{"formula": "FeF2 (P42/mnm, rutile)", "source": "measured", "density [g/cm³]": 4.3}
{"formula": "Na1.28Ca4.18Mg0.18Al10.30Si25.71O72(H2O)34 (C2/m, stilbite, from X-ray cell)", "source": "measured", "density [g/cm³]": 2.2}
{"formula": "Ca3Al2(SiO4)3 (grossular)", "source": "measured", "density [g/cm³]": 3.6}
{"formula": "Rb2Fe(SO4)2(H2O)6", "source": "measured", "density [g/cm³]": 2.5}
{"formula": "Sb2Se3 (Pnma, orthorhombic)", "source": "measured", "density [g/cm³]": 5.8}
{"formula": "KNbO2F (Pm-3m, cubic perovskite)", "source": "measured", "density [g/cm³]": 4.7}
{"formula": "Au0.899Pt0.101", "source": "measured", "density [g/cm³]": 20}
{"formula": "LuBO3 (Ce-doped)", "source": "measured", "density [g/cm³]": 7.4}
{"formula": "CdCrO4 (Cmcm)", "source": "measured", "density [g/cm³]": 4.4}
{"formula": "MgO (Fm-3m, periclase)", "source": "measured", "density [g/cm³]": 3.6}
{"formula": "YH2", "source": "measured", "density [g/cm³]": 4.3}
{"formula": "CuSO4(H2O)5", "source": "measured", "density [g/cm³]": 2.3}